Experimental results

## Nd0.5Sr0.3Na0.2MnO3
Experimental results
Curie temperature: 299 K

## EuFe4P12 (Im-3, filled skutterudite)
Experimental results
Curie temperature: 99 K

## Gd (P63/mmc, hcp)
Experimental results
Curie temperature: 292 K

## GdCoAl
Experimental results
Curie temperature: 116 K

## Cr2Te3 (film, 17.2 nm thick, CVD on mica)
Experimental results
Curie temperature: 170 K

## NdMn6Ge6
Experimental results
Curie temperature: 417 K

## CePt (Cmcm, CrB type)
Experimental results
Curie temperature: 5.8 K

## Cr3As2
Experimental results
Curie temperature: 243 K

## La0.60Sr0.40MnO3 (perovskite, at 0.05 T)
Experimental results
Curie temperature: 364 K

## NiMnO3
Experimental results
Curie temperature: 437 K

## Pt0.9955Fe0.0045
Experimental results
Curie temperature: 3.3 K

## PrRu2Ge2
Experimental results
Curie temperature: 18 K

## Co2TiO4 (spinel)
Experimental results
Curie temperature: 55 K

## Tb6Mn23H23 (approximate)
Experimental results
Curie temperature: 220 K

## Tb2Fe17N2.3 (R-3m, Th2Zn17 type)
Experimental results
Curie temperature: 733 K

## Nd0.5Sr0.5MnO3 (on cooling; partly transforms to antiferromagnetic phases at lower temperature)
Experimental results
Curie temperature: 250 K